composition	density (measured) [g/cm³]
Pb3SeO5 (orthorhombic, X-ray density)	7.98
CeGaO3 (perovskite, from unit-cell volume)	7.333
Bi0.9Dy0.1FeO3 (ceramic, rhombohedral perovskite, X-ray density, traces of orthorhombic phase and minor impurities in sample, 298 K)	8.31
TeI4	5.145
NbAs2 (monoclinic)	7.41
Ag (298 K)	10.51
Na2LiFeSi6O15 (Cmce, emeleusite, calculated from cell)	2.81
Al(NO3)3(H2O)9 (printed as specific gravity)	1.72
Cu7GeS5I (cubic)	5.314
Na7K3Mg2(SO4)6(NO3)2(H2O)6 (humberstonite)	2.252
Te (rhombohedral)	6.232
Ni14Al9(SO4)6(OH)43(H2O)7 (carrboydite)	2.5